Measured properties

PdO (P42/mmc, B17 type) by measurement -> unit cell a = 3.04 Å
ZnS (P63mc, wurtzite, 300 K) by measurement -> unit cell a = 3.82 Å, c = 6.26 Å
SrPdNiGe2 (I4/mmm, polycrystal, ThCr2Si2 type) by measurement -> unit cell a = 4.29 Å, c = 10.18 Å
NH4HSO4 by measurement -> unit cell a = 14.4 Å, b = 4.59 Å, c = 14.4 Å
Na2BiMn2V3O12 (Ia-3d, garnet) by measurement -> unit cell a = 12.65 Å
(H3O)Mg(BP2O8)(H2O)3 (P6122) by measurement -> unit cell a = 9.45 Å, c = 15.76 Å
Fe0.65Mn0.265Al0.075C0.01 (Fm-3m, polycrystal, fcc austenite, 298 K) by measurement -> unit cell a = 3.63 Å
CsIO4 (orthorhombic) by measurement -> unit cell a = 5.85 Å, b = 6.03 Å, c = 14.39 Å
Ga0.40In0.6As0.85P0.15 by measurement -> unit cell a = 5.87 Å
Rb2ZnSi3S8 (triclinic) by measurement -> unit cell a = 7.08 Å, b = 7.49 Å, c = 14.16 Å
AlSb (F-43m, zincblende, 300 K) by measurement -> unit cell a = 6.13 Å
BeNi (Pm-3m, CsCl type) by measurement -> unit cell a = 2.61 Å
ThB6 (Pm-3m, CaB6 type, 298 K) by measurement -> unit cell a = 4.1 Å
Al2OC (hexagonal) by measurement -> unit cell a = 3.17 Å, c = 5.08 Å
Gd2Ir3Ge5 (U2Co3Si5 type) by measurement -> unit cell a = 10.13 Å, b = 11.78 Å, c = 5.98 Å
Cu2O (cubic) by measurement -> unit cell a = 4.26 Å